Measured properties

Experiment gives CdS (photothreshold) an ionisation energy of 7.26 eV.

Experiment gives GaAs ((001) face, c(4x4) reconstruction, work function plus Fermi level position 0.73 eV) an ionisation energy of 5.58 eV.

Experiment gives SiC (cubic, photoemission threshold) an ionisation energy of 7 eV.

Experiments find that Cs3Sb (film, photoemission threshold) has an ionisation energy of 2.05 eV.

Experiments find that Mn2V2O7 (film, n-type, undoped) has an ionisation energy of 5.5 eV.